Values from experiment

Na2TeO4 (298 K) | measured | formation enthalpy -1270 kJ/mol
CaI2 (P-3m1, CdI2 type) | measured | formation enthalpy -537 kJ/mol
KAl3(OH)6(SO4)2 (alunite, 298 K) | measured | formation enthalpy -5170 kJ/mol
NbCr2 | measured | formation enthalpy -21 kJ/mol
UO3(H2O)2 (schoepite, recommended weighted average, 298.15 K) | measured | formation enthalpy -1830 kJ/mol
LiAlO2 (298 K) | measured | formation enthalpy -1190 kJ/mol
LaNiCu4 (298 K) | measured | formation enthalpy -93 kJ/mol
Sb2O5 (298 K) | measured | formation enthalpy -981 kJ/mol
Mg(ClO4)2(H2O)6 (298 K) | measured | formation enthalpy -2450 kJ/mol
BeO (hexagonal, 298 K) | measured | formation enthalpy -599 kJ/mol
PI3 (298 K) | measured | formation enthalpy -46 kJ/mol
Tl2CO3 (298 K) | measured | formation enthalpy -700 kJ/mol
USn3 (298 K) | measured | formation enthalpy -97 kJ/mol
Al6Si2O13 (mullite, 298 K) | measured | formation enthalpy -6780 kJ/mol
HPO3 (298 K) | measured | formation enthalpy -955 kJ/mol
P2O5 | measured | formation enthalpy -1510 kJ/mol
MgSeO3 (298.15 K) | measured | formation enthalpy -900 kJ/mol
BiBr3 | measured | formation enthalpy -259 kJ/mol
Ag2CrO4 (298 K) | measured | formation enthalpy -732 kJ/mol
Sm(NO3)3(H2O)6 (hexahydrate) | measured | formation enthalpy -3060 kJ/mol
Ce2S3 (298 K) | measured | formation enthalpy -1190 kJ/mol
BaO2 | measured | formation enthalpy -640 kJ/mol
TeCl4 (298.15 K) | measured | formation enthalpy -326 kJ/mol
FeSi2 (298 K) | measured | formation enthalpy -81 kJ/mol